The band gap is 3.25 eV for Bi₁₂GeO₂₀ and 2.05 eV for Bi₂CrO₆.